Values from experiment

S (orthorhombic, 298 K) | lab-measured | heat capacity 23 J/(mol K)
FeO (Fm-3m, wüstite, actual composition about Fe0.95O, 298.15 K) | lab-measured | heat capacity 49.94 J/(mol K)
Cr2O3 (299 K) | lab-measured | heat capacity 114.8 J/(mol K)
SiO2 (amorphous, fused silica) | lab-measured | heat capacity 45.6 J/(mol K)
Al2O3 (κ, smoothed curve fitted to measured data, 298.15 K) | lab-measured | heat capacity 80.753 J/(mol K)
W (commercial purity, 298 K) | lab-measured | heat capacity 25.4 J/(mol K)
Pt (mean over 0 to 100 C, 273 to 373 K) | lab-measured | heat capacity 26 J/(mol K)
PbS (galena, solidified from melt, 288 to 373 K) | lab-measured | heat capacity 53 J/(mol K)
Li (293 K) | lab-measured | heat capacity 23.03 J/(mol K)
CuO (298.15 K) | lab-measured | heat capacity 44.3 J/(mol K)
FeF3 (298 K) | lab-measured | heat capacity 91 J/(mol K)
Pr (293 K) | lab-measured | heat capacity 26.5 J/(mol K)
C (polycrystal, graphite, fired graphite, mean over 0-100 C, 273 to 373 K) | lab-measured | heat capacity 10.1 J/(mol K)
BiCl3 | lab-measured | heat capacity 107 J/(mol K)
Os (292 to 371 K) | lab-measured | heat capacity 24.78 J/(mol K)
Ca (Fm-3m, fcc, 298 K) | lab-measured | heat capacity 25.72 J/(mol K)
Fe2O3 (R-3c, hematite, 298 K) | lab-measured | heat capacity 103.9 J/(mol K)
SiO2 (quartz, 273 K) | lab-measured | heat capacity 43.68 J/(mol K)
Au (fcc, 273 to 373 K) | lab-measured | heat capacity 25.5 J/(mol K)
KBF4 (orthorhombic, 298 K) | lab-measured | heat capacity 112.1 J/(mol K)
La (from polynomial fit to data, 298.15 K) | lab-measured | heat capacity 26.169 J/(mol K)
Li3N (298 K) | lab-measured | heat capacity 77 J/(mol K)
Mo (Im-3m, bcc, 273 K) | lab-measured | heat capacity 23.6 J/(mol K)
Cu (electrolytic copper, 99.9%) | lab-measured | heat capacity 24.5 J/(mol K)